## Mg2Al4Si5O18 (low cordierite)
Measured results
unit cell: a = 9.721 Å, b = 17.062 Å, c = 9.339 Å

## Nb3Os (Pm-3n, Cr3Si type (A15))
Measured results
unit cell: a = 5.136 Å

## Ca4GdO(BO3)3 (Yb-doped)
Measured results
unit cell: a = 8.095 Å, b = 16.018 Å, c = 3.558 Å

## InP (F-43m, zincblende)
Measured results
unit cell: a = 5.86 Å

## Ce1.8Co3Pu5.2 (P63mc, Th7Fe3 type, approximate composition, Ce-poor limit)
Measured results
unit cell: a = 9.298 Å, c = 5.887 Å

## Mg2PtO4 (Fd-3m, spinel)
Measured results
unit cell: a = 8.521 Å

## CoS2 (Pa-3, pyrite type)
Measured results
unit cell: a = 5.538 Å

## CuTbS2 (monoclinic)
Measured results
unit cell: b = 6.72 Å, c = 7.02 Å

## Nb44Mn6Al36C14 (Fd-3m, eta (filled Ti2Ni type))
Measured results
unit cell: a = 11.73 Å

## Cd2P2Se6 (rhombohedral)
Measured results
unit cell: a = 6.49 Å

## ZnO (P63mc, film, wurtzite, nanogranular sputtered film annealed at 800 C)
Measured results
unit cell: a = 3.249 Å, c = 5.202 Å

## Cu4SnS4 (α, monoclinic)
Measured results
unit cell: a = 10.016 Å, b = 13.47 Å, c = 10.101 Å

## Ca3Be2(PO4)2(PO3OH)2(H2O)4 (fransoletite)
Measured results
unit cell: a = 7.354 Å, b = 15.07 Å, c = 7.055 Å

## K0.84Na0.16Ca4Si8O20F(H2O)8 (P4/mnc, apophyllite)
Measured results
unit cell: a = 8.963 Å, c = 15.804 Å

## CuAlS2 (I-42d, chalcopyrite)
Measured results
unit cell: a = 5.31 Å

## CeFe5.18Re6.82 (I4/mmm, ThMn12 type)
Measured results
unit cell: a = 8.745 Å, c = 4.782 Å

## RbClO4 (NaCl type (radical centres), high-temperature form, above 279 C)
Measured results
unit cell: a = 7.7 Å

## GeSe0.2Te0.8 (cubic, 902 K)
Measured results
unit cell: a = 5.994 Å

## Hf2Al3 (orthorhombic)
Measured results
unit cell: a = 9.474 Å, b = 13.737 Å, c = 5.501 Å

## La5Si3 (I4/mcm, Cr5B3 type)
Measured results
unit cell: a = 7.95 Å, c = 14.04 Å

## SrCdGeS4 (orthorhombic)
Measured results
unit cell: a = 10.335 Å, b = 10.233 Å, c = 6.441 Å

## K(Al2(PO4)2(OH)(H2O))(H2O) (tinsleyite)
Measured results
unit cell: a = 9.499 Å, b = 9.503 Å, c = 9.535 Å

## Bi0.475Dy0.025Pb0.5Fe0.75Nb0.25O3 (P4mm, ceramic, tetragonal perovskite, 300 K)
Measured results
unit cell: a = 3.99 Å, c = 4.026 Å

## Pb(NH4)2P4O12 (I-4)
Measured results
unit cell: a = 7.55 Å, c = 10.35 Å